Reported measurements

Q: What Vickers hardness has been measured for ZrC (Fm-3m, ceramic, NaCl type)?
A: 2930 kgf/mm².